| compound | density [g/cm³], experimental |
|---|---|
| SiO2 (amorphous, fused silica, 298 K) | 2.19 |
| Sc2SiO5 | 3.49 |
| La1.6Sr0.4CaCu2O6 (I4/mmm) | 6.04 |
| NaNO3 (solid at melting point, 580 K) | 2.11 |